{"formula": "Fe3Se4 (ordered NiAs type)", "source": "measured", "magnetic order": "ferrimagnetic"}
{"formula": "La0.925Sr0.075Cu0.925Mn0.075SO (1111)", "source": "measured", "magnetic order": "ferromagnetic"}
{"formula": "La2CuO4 (antiferromagnetic samples; some samples show no magnetic ordering)", "source": "measured", "magnetic order": "antiferromagnetic"}
{"formula": "Rh2MnSb (tetragonal)", "source": "measured", "magnetic order": "ferromagnetic"}
{"formula": "KFeCl3 (Pnma, antiferromagnetically coupled ferromagnetic chains)", "source": "measured", "magnetic order": "antiferromagnetic"}
{"formula": "TbFeO3 (orthorhombic distorted perovskite, Fe spins slightly canted, weak ferromagnetism)", "source": "measured", "magnetic order": "antiferromagnetic"}
{"formula": "Dy2O2SO4 (collinear, moments along a)", "source": "measured", "magnetic order": "antiferromagnetic"}
{"formula": "NdRh4B4 (complex structure)", "source": "measured", "magnetic order": "antiferromagnetic"}
{"formula": "CaFe4As3", "source": "measured", "magnetic order": "antiferromagnetic"}
{"formula": "Fe2O3 (haematite (α), canted, weak parasitic ferromagnetism above Morin transition)", "source": "measured", "magnetic order": "antiferromagnetic"}
{"formula": "Rb2MnF4", "source": "measured", "magnetic order": "antiferromagnetic"}
{"formula": "TiFe2 (stoichiometric)", "source": "measured", "magnetic order": "antiferromagnetic"}
{"formula": "BiFeO3 (G-type with long-period cycloidal modulation)", "source": "measured", "magnetic order": "antiferromagnetic"}
{"formula": "AgFe3(SO4)2(OH)6 (jarosite, planar 120 degree structure)", "source": "measured", "magnetic order": "antiferromagnetic"}
{"formula": "NiTiO3 (R-3, ilmenite, A-type)", "source": "measured", "magnetic order": "antiferromagnetic"}
{"formula": "CoMnSb (semi-Heusler)", "source": "measured", "magnetic order": "ferromagnetic"}
{"formula": "CrBr3 (rhombohedral)", "source": "measured", "magnetic order": "ferromagnetic"}
{"formula": "Ca3Mn2O7", "source": "measured", "magnetic order": "antiferromagnetic"}
{"formula": "Co4N (Pm-3m, γ'-Fe4N type)", "source": "measured", "magnetic order": "ferromagnetic"}
{"formula": "UAs (Fm-3m, NaCl type, type IA, two-k structure, 4.2 K)", "source": "measured", "magnetic order": "antiferromagnetic"}
{"formula": "Gd(OH)3 (hexagonal)", "source": "measured", "magnetic order": "antiferromagnetic"}
{"formula": "Eu0.99La0.01TiO3 (polycrystal)", "source": "measured", "magnetic order": "antiferromagnetic"}
{"formula": "DyFe6Ge6", "source": "measured", "magnetic order": "antiferromagnetic"}
{"formula": "Sr2MnReO6 (perovskite)", "source": "measured", "magnetic order": "ferrimagnetic"}
{"formula": "CuFeO2 (delafossite, four-sublattice up-up-down-down)", "source": "measured", "magnetic order": "antiferromagnetic"}
{"formula": "Cu2MnAl (Heusler alloy)", "source": "measured", "magnetic order": "ferromagnetic"}
{"formula": "SmOs2Si2", "source": "measured", "magnetic order": "antiferromagnetic"}
{"formula": "Ru2MnGe (L21)", "source": "measured", "magnetic order": "antiferromagnetic"}
{"formula": "Dy3Al5O12 (Ia-3d, garnet, six-sublattice, zero field)", "source": "measured", "magnetic order": "antiferromagnetic"}
{"formula": "LuMn6Sn6 (P6/mmm, HfFe6Sn6 type, collinear)", "source": "measured", "magnetic order": "antiferromagnetic"}
{"formula": "Mn0.1Co0.9F2", "source": "measured", "magnetic order": "antiferromagnetic"}
{"formula": "EuO (oxygen-deficient, below insulator-metal transition)", "source": "measured", "magnetic order": "ferromagnetic"}